Experimental results

Q: What unit cell has been measured for BaFe12O19 (P63/mmc, magnetoplumbite, along c, 298 K)?
A: c = 23.17 Å.